Reported measurements

Researchers measured CdSe (P63mc, wurtzite) and found that its elastic constant C33 is 84.5 GPa. Researchers measured SiO2 (P42/mnm, stishovite (rutile structure), 298 K) and found that its elastic constant C33 is 776 GPa. Researchers measured Be (hexagonal, 298 K) and found that its elastic constant C33 is 349 GPa. When Ru (P63/mmc, hcp, 300 K) is measured, the elastic constant C33 is 624 GPa. Researchers measured ZnO and found that its elastic constant C33 is 210.6 GPa. Researchers measured ZnS (P63mc, wurtzite, 298 K) and found that its elastic constant C33 is 140 GPa. Researchers measured H2O (hexagonal ice, 257 K) and found that its elastic constant C33 is 14.99 GPa. When Fe2SiO4 (fayalite, average of four dynamical data sets, 298 K) is measured, the elastic constant C33 is 232 GPa. When In (bct, 300 K) is measured, the elastic constant C33 is 45.15 GPa. When In (293 K) is measured, the elastic constant C33 is 44.4 GPa. Researchers measured SiC (constants of hexagonal form) and found that its elastic constant C33 is 564 GPa. Researchers measured Ag3AsS3 (R3c, proustite) and found that its elastic constant C33 is 37 GPa. When SiC (P63mc, 6H) is measured, the elastic constant C33 is 560 GPa. Researchers measured Zn and found that its elastic constant C33 is 62.1 GPa. Researchers measured Cd (300 K) and found that its elastic constant C33 is 51.22 GPa. Researchers measured Cd (P63/mmc, hcp, adiabatic, 300 K) and found that its elastic constant C33 is 50.85 GPa. When CaMgSi2O6 (diopside) is measured, the elastic constant C33 is 235 GPa. When PbMoO4 (I41/a, wulfenite, 298 K) is measured, the elastic constant C33 is 95 GPa. Researchers measured SiO2 (quartz, at 1 bar, treated as hexagonal with C14 neglected) and found that its elastic constant C33 is 112.6 GPa. When Ti44Al56 is measured, the elastic constant C33 is 176 GPa. Researchers measured AlN (film, epitaxial film on sapphire) and found that its elastic constant C33 is 395 GPa. When Hf (hexagonal, 298 K) is measured, the elastic constant C33 is 197 GPa. Researchers measured Gd (P63/mmc, α, close-packed hexagonal, 300 K) and found that its elastic constant C33 is 71.23 GPa. When Cd (hexagonal, 298 K) is measured, the elastic constant C33 is 50.8 GPa. Researchers measured MgF2 (tetragonal, 298 K) and found that its elastic constant C33 is 199 GPa. Researchers measured V2O3 (trigonal, 293 K) and found that its elastic constant C33 is 332 GPa. When CdSe (hexagonal) is measured, the elastic constant C33 is 83.6 GPa. When P (black phosphorus, axis 3 layer normal) is measured, the elastic constant C33 is 53.6 GPa. When TeO2 (P41212, paratellurite) is measured, the elastic constant C33 is 105.5 GPa. Researchers measured RbH2PO4 (KDP type) and found that its elastic constant C33 is 52.96 GPa. Researchers measured Si3N4 (298 K) and found that its elastic constant C33 is 574 GPa. Researchers measured NaMgF3 (orthorhombic perovskite, 298 K) and found that its elastic constant C33 is 142.5 GPa.